Reported measurements

## TaN (293 K)
Experimental results
heat capacity: 9.7 cal/(mol K)

## Zr (α, 298 K)
Experimental results
heat capacity: 6.06 cal/(mol K)

## W (298 K)
Experimental results
heat capacity: 6.1 cal/(mol K)

## Ni2Si (293 K)
Experimental results
heat capacity: 16.8 cal/(mol K)

## KClO3 (298 K)
Experimental results
heat capacity: 24 cal/(mol K)

## ZnFe2O4 (Fd-3m, normal spinel, quenched sample, 298.15 K)
Experimental results
heat capacity: 34.17 cal/(mol K)

## Cd (mean between 0 and 100 C, 273 to 373 K)
Experimental results
heat capacity: 6.26 cal/(mol K)

## PbB4O7 (298 K)
Experimental results
heat capacity: 40.2 cal/(mol K)

## Ca(OH)2 (mean over range, 276 to 373 K)
Experimental results
heat capacity: 21.4 cal/(mol K)

## TiN (298 K)
Experimental results
heat capacity: 8.9 cal/(mol K)

## AuCl (298 K)
Experimental results
heat capacity: 11.65 cal/(mol K)

## CaO (298 K)
Experimental results
heat capacity: 10.07 cal/(mol K)